Reported measurements

By experiment, one obtains for Ga2O3 (β, Sn-doped, along [-201], 298 K) a thermal conductivity of 15.3 W/(m K). By experiment, one obtains for MoSe2 (film, exfoliated, 2 layers, in the basal plane, 300 K) a thermal conductivity of 42 W/(m K). Measurements on W (bcc) yield a thermal conductivity of 163.3 W/(m K). Measurements on B4C (approximate value, 298 K) yield a thermal conductivity of 40 W/(m K). By experiment, one obtains for U (673 K) a thermal conductivity of 31.2 W/(m K). By experiment, one obtains for Zn (73 K) a thermal conductivity of 121 W/(m K). By experiment, one obtains for Ti (473 K) a thermal conductivity of 15 W/(m K). Measurements on I (300 K) yield a thermal conductivity of 0.449 W/(m K).